Experimental results

- Cu2GeS3 (high-temperature modification, sample with excess chalcogen): thermal conductivity (measured) 1.2 W/(m K)
- Al (at solidus, along solidification direction, 934 K): thermal conductivity (measured) 230 W/(m K)
- CaO (373 K): thermal conductivity (measured) 14 W/(m K)
- Cr (2000 K): thermal conductivity (measured) 49 W/(m K)
- Si (373 K): thermal conductivity (measured) 112 W/(m K)
- Ir (373 K): thermal conductivity (measured) 157 W/(m K)
- Be (240 K): thermal conductivity (measured) 256 W/(m K)
- MgO (ceramic, 1273 K): thermal conductivity (measured) 6 W/(m K)
- Fe (Im-3m, bcc, high-purity iron, 273 to 373 K): thermal conductivity (measured) 78 W/(m K)
- TiO2 (P42/mnm, rutile, along c, 400 K): thermal conductivity (measured) 8.5 W/(m K)
- TiO2: thermal conductivity (measured) 4.2 W/(m K)
- Cd (P63/mmc, hcp, 293 K): thermal conductivity (measured) 96 W/(m K)
- Cu (commercial purity): thermal conductivity (measured) 389 W/(m K)
- NaCl (323 K): thermal conductivity (measured) 5.6 W/(m K)
- CaF2 (crystal 1 of 2, 319 K): thermal conductivity (measured) 9.1 W/(m K)
- GaAs (300 K): thermal conductivity (measured) 56 W/(m K)
- SiO2 (quartz, in the basal plane, 400 K): thermal conductivity (measured) 4.7 W/(m K)
- SiO2 (quartz, along c, 323 K): thermal conductivity (measured) 9.4 W/(m K)
- Cu0.706Zn0.294 (Fm-3m, α (fcc)): thermal conductivity (measured) 122 W/(m K)
- SiO2 (quartz): thermal conductivity (measured) 7.8 W/(m K)
- In (273 to 373 K): thermal conductivity (measured) 82 W/(m K)
- AlN (ceramic, approximate, sintered with additives): thermal conductivity (measured) 200 W/(m K)
- Au (473 K): thermal conductivity (measured) 309 W/(m K)
- Zr0.5Hf0.5NiSn (F-43m, half-Heusler, MgAgAs type, 298 K): thermal conductivity (measured) 4.5 W/(m K)